- H4Ca(TeO3)3 (at 589 nm, carlfriesite, least principal value): refractive index (experimental) 1.982
- LiNbO3 (trigonal, along c): refractive index (experimental) 2.156